Cd by measurement -> shear modulus 23 GPa
Pb (polycrystal, rolled, chemical lead, 298 K) by measurement -> shear modulus 4.8 GPa